Experimental results

[lab-measured] CuO (2p3/2, for Cu): core-level binding energy = 934.1 eV
[lab-measured] Al (2p, for Al): core-level binding energy = 73 eV
[lab-measured] BiOBr (powder, Bi 4f5/2, Bi3+ component, microplates, for Bi): core-level binding energy = 165.4 eV
[lab-measured] Cs (3d5/2, for Cs): core-level binding energy = 726.3 eV
[lab-measured] Ce2O3 (film, 1s, formed by Ar ion reduction of CeO2 film near Si interface, for O): core-level binding energy = 531.2 eV
[lab-measured] La0.9Sr0.1MnO3 (powder, rhombohedral perovskite, O 1s, lattice O2- peak, C 1s at 284.8 eV, for O): core-level binding energy = 529.23 eV
[lab-measured] V2O5 (film, orthorhombic, 2p1/2, for V): core-level binding energy = 524.4 eV
[lab-measured] V2O5 (2p3/2, for V): core-level binding energy = 516.6 eV